Values from experiment

According to lab measurements, NpC (relative to NpO2, for Np, 4.2 K) has an isomer shift of -12 mm/s.

In the laboratory, TeCl4 (relative to I-125 in Cu source, for Te) shows an isomer shift of 1.1 mm/s.

In the laboratory, Gd (against CaSnO3; dilute Sn-119 impurity, about 0.5 at.% Sn, for Sn, 4.5 K) shows an isomer shift of 1.91 mm/s.

In the laboratory, Y3Fe5O12 (Ia-3d, powder, garnet, against α-Fe at room temperature; octahedral (a) site, for Fe, 298 K) shows an isomer shift of 0.37 mm/s.

According to lab measurements, Th (relative to NpAl2; 237Np from Am in Th host, for Np) has an isomer shift of -8.9 mm/s.

In the laboratory, Rb2FeF5 (powder, relative to iron metal at room temperature, for Fe, 77 K) shows an isomer shift of 0.53 mm/s.

According to lab measurements, FeB (powder, relative to alpha-Fe; FeB component in ball-milled Fe-Pt-B powder, for Fe, 298 K) has an isomer shift of 0.26 mm/s.

According to lab measurements, K2FeF5 (powder, relative to iron metal at room temperature, for Fe, 133 K) has an isomer shift of 0.49 mm/s.

According to lab measurements, Fe80P13C7 (amorphous, relative to alpha-Fe, for Fe) has an isomer shift of 0.18 mm/s.

In the laboratory, Li0.5Mg0.3Cr1.25Fe1.05O4 (ceramic, spinel, against alpha-Fe, tetrahedral A site, for Fe, 77 K) shows an isomer shift of 0.42 mm/s.

In the laboratory, K3Fe(CN)6 (relative to sodium nitroprusside, for Fe, 298 K) shows an isomer shift of 0.14 mm/s.

In the laboratory, KFe(Fe(CN)6) (soluble Prussian blue, low-spin Fe(II) site, relative to sodium nitroprusside, for Fe, 1.6 K) shows an isomer shift of 0.33 mm/s.